Er was studied experimentally, and its bulk modulus equals 44.4 GPa. As measured, CuCrO2 (R-3m, powder, delafossite, 3rd-order Birch-Murnaghan fit, 298 K) is found to have a bulk modulus of 156 GPa. Zn (P63/mmc, hcp) was studied experimentally, and its bulk modulus equals 70 GPa. NaCl (Fm-3m, rock salt, isothermal, 300 K) was studied experimentally, and its bulk modulus equals 23.72 GPa. CsI (isothermal, 298 K) was studied experimentally, and its bulk modulus equals 11.89 GPa. SiO2 (P42/mnm, stishovite) was studied experimentally, and its bulk modulus equals 313 GPa. As measured, Co2SiO4 (Fd-3m, γ, spinel, isothermal, K' fixed at 4) is found to have a bulk modulus of 206 GPa. Fe2SiO4 (α (olivine), isothermal, 300 K) was studied experimentally, and its bulk modulus equals 135.9 GPa. InAs (from single-crystal elastic constants, 293 K) was studied experimentally, and its bulk modulus equals 57.9 GPa. As measured, NaBr (298 K) is found to have a bulk modulus of 19.9 GPa. As measured, Sm0.75Y0.25S is found to have a bulk modulus of 8.33 GPa. RbCl (Fm-3m, NaCl structure) was studied experimentally, and its bulk modulus equals 15.8 GPa. As measured, P (6-coordinate, high-pressure phase) is found to have a bulk modulus of 70.7 GPa. MgSiO3 (Ca-poor pyroxene, adiabatic) was studied experimentally, and its bulk modulus equals 108 GPa. V2AlC (MAX phase) was studied experimentally, and its bulk modulus equals 201 GPa. SiO2 (P42/mnm, stishovite, isothermal, K' fixed at 4) was studied experimentally, and its bulk modulus equals 300.6 GPa. As measured, Ca3Al2(SiO4)3 (grossular garnet, adiabatic) is found to have a bulk modulus of 168 GPa. As measured, Ge (from single-crystal stiffnesses, 298 K) is found to have a bulk modulus of 75 GPa. LuH3 (hcp, pressure derivative fixed at 4) was studied experimentally, and its bulk modulus equals 90 GPa. As measured, Sn (polycrystal, annealed, commercial purity) is found to have a bulk modulus of 52 GPa. NH4N3 (solid) was studied experimentally, and its bulk modulus equals 23 GPa. As measured, AlN (P63mc, wurtzite) is found to have a bulk modulus of 208 GPa. As measured, CdS is found to have a bulk modulus of 64.3 GPa. As measured, EuF2 (Fm-3m, fluorite, adiabatic, 300 K) is found to have a bulk modulus of 64.4 GPa. As measured, Cu2O is found to have a bulk modulus of 105 GPa. Ru (Reuss value from single-crystal elastic constants, 423 K) was studied experimentally, and its bulk modulus equals 307.8 GPa. As measured, Ti (hexagonal, from single-crystal elastic constants, Voigt and Reuss equal, 873 K) is found to have a bulk modulus of 99.7 GPa. As measured, InP (Fm-3m, NaCl, high-pressure phase, extrapolated to zero pressure) is found to have a bulk modulus of 130 GPa. SiC was studied experimentally, and its bulk modulus equals 211 GPa. LiBr (Fm-3m, rock salt, from stiffness constants) was studied experimentally, and its bulk modulus equals 25.67 GPa. Tm (hexagonal) was studied experimentally, and its bulk modulus equals 44.5 GPa. As measured, Al2SiO5 (Pnma, sillimanite, Reuss average of single-crystal stiffnesses) is found to have a bulk modulus of 166.4 GPa.